B4LuRu4 is a metal (E_g = 0 eV). LiAlB14 is a semiconductor. Its band gap is around 1.82 eV. (K3I)SmB12(GaS4)3 has a 2.35 eV band gap. Re2B is metallic, so its band gap is 0 eV.